FeP₂ exhibits an energy gap of around 0.37 eV.

PrFe₄P₁₂ has an energy gap of 0 eV. It is a metal.